Laboratory data

Q: What heat capacity has been measured for Sc (P63/mmc, hcp)?
A: 25.6 J/(mol K).

Task: give the experimental result for ZnCO3 (298.15 K).
Answer: heat capacity 80.1 J/(mol K)

Q: What heat capacity has been measured for SiO2 (crystal II, 298.15 K)?
A: 44.602 J/(mol K).

Task: give the experimental result for Zr0.91Y0.18O2.09 (yttria-stabilised zirconia, 293 K).
Answer: heat capacity 65.5 J/(mol K)

Task: give the experimental result for Ag (commercially pure, 298 K).
Answer: heat capacity 25.3 J/(mol K)

Task: give the experimental result for Sn.
Answer: heat capacity 27.9 J/(mol K)

Q: What heat capacity has been measured for EuF3 (Pnma, orthorhombic, 298.15 K)?
A: 99.6 J/(mol K).

Task: give the experimental result for Sc (296.36 K).
Answer: heat capacity 25.54 J/(mol K)

Q: What heat capacity has been measured for CaBr2 (Pnnm, 298 K)?
A: 75.1 J/(mol K).

Task: give the experimental result for Pt (approximate, 273 K).
Answer: heat capacity 26.3 J/(mol K)

Task: give the experimental result for FeO (Fm-3m, wüstite, actual composition about Fe0.95O, 298.15 K).
Answer: heat capacity 49.94 J/(mol K)

Q: What heat capacity has been measured for Sr (fcc)?
A: 26.96 J/(mol K).

Task: give the experimental result for La (hexagonal, 293 K).
Answer: heat capacity 27.9 J/(mol K)

Q: What heat capacity has been measured for La2(SO4)3(H2O)9 (P63/m, hexagonal, 298 K)?
A: 636 J/(mol K).

Task: give the experimental result for CoO (298 K).
Answer: heat capacity 55.23 J/(mol K)

Q: What heat capacity has been measured for Rb?
A: 29.1 J/(mol K).

Q: What heat capacity has been measured for Cu0.706Zn0.294 (70% Cu, 30% Zn brass, 293 K)?
A: 24.4 J/(mol K).

Task: give the experimental result for SiC (P63mc, α, 298 K).
Answer: heat capacity 26.56 J/(mol K)

Task: give the experimental result for RbCl (298.15 K).
Answer: heat capacity 52.3 J/(mol K)

Task: give the experimental result for HgS (298 K).
Answer: heat capacity 46.4 J/(mol K)

Task: give the experimental result for V (bcc, 273 to 373 K).
Answer: heat capacity 25.4 J/(mol K)

Q: What heat capacity has been measured for Cu (labelled constant volume)?
A: 24.7 J/(mol K).

Q: What heat capacity has been measured for In2Se3 (α, 298.15 K)?
A: 125.5 J/(mol K).

Q: What heat capacity has been measured for Ru (mean over the range, 273 to 373 K)?
A: 23.7 J/(mol K).

Task: give the experimental result for SbCl3 (298.15 K).
Answer: heat capacity 108 J/(mol K)

Task: give the experimental result for Ag (293 K).
Answer: heat capacity 25.29 J/(mol K)

Q: What heat capacity has been measured for W (average value)?
A: 23.9 J/(mol K).

Q: What heat capacity has been measured for ThN (298.15 K)?
A: 44.9 J/(mol K).

Q: What heat capacity has been measured for Ga (orthorhombic, 298 K)?
A: 25.9 J/(mol K).

Q: What heat capacity has been measured for TeCl4 (298 K)?
A: 138.5 J/(mol K).

Q: What heat capacity has been measured for Pu (α, 298 K)?
A: 33.4 J/(mol K).

Task: give the experimental result for NaCl (halite, 273 K).
Answer: heat capacity 50 J/(mol K)